Experimental results

Experiment gives HgS (P3121, cinnabar) a unit cell of a = 4.145 Å, c = 9.496 Å.
Experiment gives Zn0.972Cu0.028 (P63/mmc, hcp (A3), solubility limit of solid solution) a unit cell of a = 2.678 Å, c = 4.825 Å.
Experiment gives ZnIn2S4 (polytype III) a unit cell of c = 37.06 Å.
Experiments find that PbMn0.5Ta0.5O3 (perovskite, pseudocubic cell) has a unit cell of a = 4.01 Å.
Experiments find that EuSc2O4 (CaFe2O4 type, Pnam setting) has a unit cell of a = 9.71 Å, b = 11.34 Å, c = 3.2 Å.
Experiments find that Ni5(OH)8.9(NO3)1.1 (nickel hydroxynitrate V, green cobalt hydroxybromide type, disordered interlayer, mean composition) has a unit cell of a = 3.08 Å.
Experiment gives Pu (β) a unit cell of a = 9.284 Å, b = 10.463 Å, c = 7.859 Å.
Experiment gives MgAgAs (C1 type (fluorite-like)) a unit cell of a = 6.24 Å.
Experiment gives Ce6Si4Se17 (triclinic) a unit cell of a = 9.383 Å, b = 10.356 Å, c = 14.884 Å.
Experiments find that GdRh5 (P6/mmm, CaZn5 type, low-temperature form) has a unit cell of a = 5.168 Å, c = 4.306 Å.
Experiments find that Mo0.61C0.39 (polycrystal, eta-MoC1-x, hexagonal) has a unit cell of a = 3.01 Å, c = 14.62 Å.
Experiment gives Cu0.92(UO2)2(PO4)2(H2O)8 (P4/n, metatorbernite) a unit cell of a = 6.972 Å, c = 17.277 Å.